When TiO2 (polycrystal, for Fe, 1043 to 1273 K) is measured, the diffusion prefactor D0 is 0.192 cm²/s.